## AlPb2TeO6Cl (backite, calculated from X-ray cell)
Measured results
density: 5.573 g/cm³

## AgCl (80 K)
Measured results
density: 5.681 g/cm³

## Mn(OH)2 (pyrochroite)
Measured results
density: 3.25 g/cm³

## MgAl2(SO4)4(H2O)22 (pickeringite)
Measured results
density: 1.84 g/cm³

## SiO2 (amorphous, film, thermally grown at 1000 °C)
Measured results
density: 2.2 g/cm³

## As (hexagonal)
Measured results
density: 5.73 g/cm³

## LiYMo3O8 (P3m1, powder)
Measured results
density: 5.72 g/cm³

## LiAlSi2O6 (alpha spodumene)
Measured results
density: 3.1 g/cm³